Experimental results

- H6CaFe(MoO4)4(PO4)(H2O)6 (melkovite): monoclinic angle β (lab-measured) 94 °
- (NH4)5P3O10(H2O): monoclinic angle β (lab-measured) 91 °
- Al2P6O18: monoclinic angle β (lab-measured) 105 °
- NaSi7O13(OH)3(H2O)3 (magadiite, natural, monoclinic indexing): monoclinic angle β (lab-measured) 95 °